Values from experiment

SiO2 (high cristobalite (β), cubic, high-temperature phase) was studied experimentally, and its unit cell equals a = 7.13 Å. As measured, GdSr2RuCu2O8 (powder, annealed in O2 at 1060 C for one week) is found to have a unit cell of a = 3.84 Å, c = 11.57 Å. Ca5Al6O14 (orthorhombic) was studied experimentally, and its unit cell equals a = 10.97 Å, b = 11.25 Å, c = 10.28 Å. Cu2GeS3 (low-temperature phase, 298 K) was studied experimentally, and its unit cell equals a = 5.33 Å, c = 5.21 Å. Zr0.8Mn2.2 (P63/mmc, C14, baked) was studied experimentally, and its unit cell equals a = 4.97 Å. As measured, Tl4S3 (α, synthetic, monoclinic setting with gamma 103.99 deg) is found to have a unit cell of a = 7.97 Å, b = 7.76 Å, c = 13.03 Å. Sm3Ni6Ga2 (Ce3Ni6Si2 type) was studied experimentally, and its unit cell equals a = 8.98 Å. (Mn0.40Fe0.60)23B6 (Fm-3m, τ, Cr23C6 type) was studied experimentally, and its unit cell equals a = 10.64 Å.